In the laboratory, CaS (Fm-3m, B1, 298 K) shows a standard entropy of 56.5 J/(mol K). In the laboratory, ZrO2 (monoclinic) shows a standard entropy of 51 J/(mol K). According to lab measurements, ZrBr4 (cubic, 298 K) has a standard entropy of 224.7 J/(mol K). In the laboratory, Be3N2 (cubic, 298 K) shows a standard entropy of 34.13 J/(mol K).